Measured properties

Li2ZnSnSe4 (monoclinic, calculated from X-ray cell) by measurement -> density 4.4 g/cm³
NiSO4(H2O)6 by measurement -> density 2.1 g/cm³
HgIn2Te4 (I-4, defect chalcopyrite, 298 K) by measurement -> density 6.3 g/cm³
CoP2 (P21/c, monoclinic, 300 K) by measurement -> density 5.1 g/cm³
Pb5Sb4S11 (α, boulangerite, monoclinic) by measurement -> density 6 g/cm³
K2.4Ga2.4Ge1.6Se8 (tetragonal) by measurement -> density 4.1 g/cm³
NaH2PO4(H2O)2 (298 K) by measurement -> density 1.9 g/cm³
PbSe (clausthalite, cubic) by measurement -> density 8.1 g/cm³
CaMg(CO3)2 (dolomite, given as specific gravity, 298 K) by measurement -> density 2.9 g/cm³
MoB (alpha) by measurement -> density 8.8 g/cm³
Pd76Cu7Si17 (amorphous, film) by measurement -> density 10 g/cm³
Ta (specific gravity relative to water, 293 K) by measurement -> density 17 g/cm³
Pm (hcp, 298 K) by measurement -> density 7.2 g/cm³
U3O8 (orthorhombic, 293 K) by measurement -> density 8.3 g/cm³
CsGa(SO4)2(H2O)12 (Pa-3, H4_13) by measurement -> density 2.1 g/cm³
MgSO4KCl(H2O)3 (kainite, specific gravity of natural mineral) by measurement -> density 2.1 g/cm³
NaCa2Si4O10F (P-1, agrellite, from unit cell) by measurement -> density 2.9 g/cm³
SiC (ceramic, sintered, mixed 4H/6H, powder with 0.22 wt% O) by measurement -> density 3.2 g/cm³
CuAlS2 by measurement -> density 3.5 g/cm³
CuY3GeS7 (hexagonal, calculated from lattice parameters) by measurement -> density 4.3 g/cm³
TlFe0.22Al0.78As2O7 (triclinic, calculated from X-ray cell) by measurement -> density 5.4 g/cm³
BaClI (Eu-doped) by measurement -> density 4.6 g/cm³
SiO2 (amorphous, silica fiber) by measurement -> density 2.2 g/cm³
CdAl2Te4 (defect chalcopyrite, structure assignment marked uncertain) by measurement -> density 5.1 g/cm³
Ga(OH)3 (Im-3) by measurement -> density 3.8 g/cm³
TiC (face-centered cubic, theoretical (fully dense)) by measurement -> density 4.9 g/cm³
Fe by measurement -> density 7.9 g/cm³
YbPbBi2S5 (orthorhombic) by measurement -> density 6.8 g/cm³
La0.8Ca0.2Cr0.84Co0.1Fe0.06O3 (powder, orthorhombic perovskite, X-ray density) by measurement -> density 6.2 g/cm³
Cu0.7Zn0.3 (yellow brass) by measurement -> density 8.6 g/cm³
MnAl2O4 (Fd-3m, spinel) by measurement -> density 4.1 g/cm³
Ca2SiO4 (form I, monoclinic) by measurement -> density 3.3 g/cm³